Measured properties

composition & method & superconducting temperature [K] \\
\hline
V (arc-melted electro-refined sample) & experiment & 5.1 \\
Ti78Nb20Ga1Sb1 (cold-worked wire, quenched from 950 C before final working) & experiment & 5.8 \\
Nb3Al (Pm-3n, A15) & experiment & 17.6 \\
KRb2C60 (Fm-3m, fcc) & experiment & 27 \\
Ru0.1Zr0.9 & experiment & 5.7 \\
Ti (α, hcp) & experiment & 0.39 \\
Tl2Ba2CaCu2O8 (2212, as-synthesized under oxygen pressure, approximate) & experiment & 97 \\
Bi2Sr2CaCu2O8 (layered perovskite type) & experiment & 80 \\
Bi1.75Pb0.25Sr2Ca2Cu3O10 (ceramic, 2223, zero resistance, onset 115 K, oxygen content 10+delta, minor 2212 and 2201 phases) & experiment & 105 \\
PdTe2.3 & experiment & 1.85 \\
Co4La3Sn13 (cP40 (Pr3Rh4Sn13 type)) & experiment & 2.8 \\
SN (polymeric (SN)x) & experiment & 0.3 \\
Hg (α) & experiment & 4.153 \\
Sn (Sn I) & experiment & 3.7 \\
Mo6Se7I (Chevrel phase) & experiment & 7.6 \\
PdBi2 (I4/mmm, β) & experiment & 5.2 \\